Experimental results

composition & method & resistivity [μΩ cm] \\
\hline
ZrSi (orthorhombic) & experiment & 49.4 \\
Zr3Al3C5 (ceramic) & experiment & 145 \\
C (graphite, along c) & experiment & 10000 \\
LaSe (Fm-3m, NaCl type) & experiment & 50 \\
Pt0.826Rh0.174 (10 wt% Rh) & experiment & 18.9 \\
Pt (polycrystal, 273.2 K) & experiment & 9.81 \\
Al (300 K) & experiment & 2.82 \\
Sc (293 K) & experiment & 55 \\
Li (273 K) & experiment & 8.47 \\
VN (conductivity, 298 K) & experiment & 86.2 \\
Fe (annealed, 293 K) & experiment & 9.71 \\
TiN (fcc, 293 K) & experiment & 21.7 \\
Pt0.432Cu0.568 (disordered solid solution) & experiment & 83.3 \\
Ni3Al (polycrystal, ideally pure, residual resistivity excluded, 300 K) & experiment & 31.1 \\
Ga (orthorhombic, along a, 77.55 K) & experiment & 3.08 \\
NaCu4S4 (conductivity, approximate, 225 K) & experiment & 4170 \\
Sn (β, 273 K) & experiment & 10.1 \\
Sb (293 K) & experiment & 41.7 \\
Ag0.497Pd0.503 (50 wt% Ag, 293 K) & experiment & 31.4 \\
Cu (ideal resistivity, 295 K) & experiment & 1.69 \\
Gd (77 K) & experiment & 27 \\
AuAl2 (face-centred cubic) & experiment & 7.9 \\
Pt (electrical conductivity, 298 K) & experiment & 10.6 \\
Au (under normal conditions) & experiment & 2.255 \\
Fe73.7Si16.6Al9.7 & experiment & 80 \\
Pb & experiment & 18 \\
TiSi (orthorhombic) & experiment & 63 \\
Ni0.82Fe0.18 (film, 108 nm thick, on glass, 300 K) & experiment & 17.9 \\
PuP (Fm-3m, NaCl type, 298 K) & experiment & 850 \\
In (273 K) & experiment & 8.33 \\
La3S4 (cubic, 300 K) & experiment & 350 \\
Cd (defect contribution subtracted, 298 K) & experiment & 7.27 \\